Reported measurements

In the laboratory, CeNi5 (P6/mmm, D2d) shows a unit cell of a = 4.87 Å, c = 4.01 Å.
According to lab measurements, RhCr3 (Pm-3n, β A15, long-range order parameter 0.83) has a unit cell of a = 4.673 Å.
In the laboratory, Ge3Zn2O8 (ordered spinel) shows a unit cell of a = 8.213 Å.
In the laboratory, Nd4Si2O7Se3 (tetragonal) shows a unit cell of a = 12.099 Å, c = 14.387 Å.
In the laboratory, CdCl2 (R-3m, CdCl2 type) shows a unit cell of a = 3.846 Å.
According to lab measurements, ThC2 (I4/mmm, β, tetragonal, 1733 K) has a unit cell of a = 4.235 Å, c = 5.408 Å.
According to lab measurements, TlNdSe2 (R-3m, α-NaFeO2 type) has a unit cell of a = 4.32 Å, c = 23.07 Å.
According to lab measurements, LuNi0.9Ga1.1 (KHg2 type) has a unit cell of a = 6.73 Å, b = 4.247 Å, c = 7.33 Å.